According to lab measurements, AgI (P63mc, wurtzite) has a formation enthalpy of -64 kJ/mol.

According to lab measurements, SrMoO4 (298 K) has a formation enthalpy of -1561.1 kJ/mol.

In the laboratory, TaB2 (P6/mmm, hexagonal) shows a formation enthalpy of -192.5 kJ/mol.

In the laboratory, TlI shows a formation enthalpy of -123.5 kJ/mol.

In the laboratory, Sb2S3 (orthorhombic) shows a formation enthalpy of -158 kJ/mol.

According to lab measurements, SnSe (298.15 K) has a formation enthalpy of -88.7 kJ/mol.

In the laboratory, (Ba0.065Sr0.175Ca0.585K0.132Na0.383)Al2.165Si6.835O18(H2O)6 (heulandite, 298.15 K) shows a formation enthalpy of -10491 kJ/mol.

In the laboratory, CoS (P63/mmc, NiAs type, 298 K) shows a formation enthalpy of -92 kJ/mol.

In the laboratory, BeSO4 (alpha) shows a formation enthalpy of -1205.2 kJ/mol.

In the laboratory, CaAl2Si2O7(OH)2(H2O) (lawsonite, 298.15 K) shows a formation enthalpy of -4846.4 kJ/mol.

According to lab measurements, Mg(NO3)2(H2O)6 (P21/c, 298.15 K) has a formation enthalpy of -2611 kJ/mol.

According to lab measurements, KO3 (298 K) has a formation enthalpy of -260.2 kJ/mol.